{"formula": "TiC (Fm-3m, NaCl type)", "source": "measured", "unit cell": "a = 4.319 Å"}
{"formula": "SrTiO3 (ceramic, cubic perovskite)", "source": "measured", "unit cell": "a = 3.906 Å"}